[measured] Ce (4s, for Ce): core-level binding energy = 291 eV
[measured] Sb2O5 (3d3/2, for Sb): core-level binding energy = 539.8 eV
[measured] Fe2O3 (Fe 2p1/2, for Fe): core-level binding energy = 724.3 eV
[measured] Pt (polycrystal, 4f7/2, smooth foil, for Pt): core-level binding energy = 71.1 eV
[measured] RbF (3s1/2, for Rb): core-level binding energy = 322.6 eV
[measured] Cu2ZnSn(S0.3Se0.7)4 (3d3/2, for Sn): core-level binding energy = 494.2 eV
[measured] In2O3 (film, 3d5/2, film 3-4 nm thick, for In): core-level binding energy = 444.63 eV
[measured] Si (film, 2p, vapour deposited, for Si): core-level binding energy = 99.7 eV